According to lab measurements, AlN (at 589 nm, hexagonal, least principal value) has a refractive index of 2.13.